Na2CO3(H2O)7 (298 K) by measurement -> standard entropy 102 cal/(mol K)
B (crystalline, 298.15 K) by measurement -> standard entropy 1.402 cal/(mol K)
S (β, 298 K) by measurement -> standard entropy 7.78 cal/(mol K)
ZnBr2 (298 K) by measurement -> standard entropy 33 cal/(mol K)
MnSb (NiAs type, 298 K) by measurement -> standard entropy 22.1 cal/(mol K)
FeSO4 (298 K) by measurement -> standard entropy 27.6 cal/(mol K)
NiWO4 (298 K) by measurement -> standard entropy 28.2 cal/(mol K)
Ga (pseudotetragonal) by measurement -> standard entropy 9.82 cal/(mol K)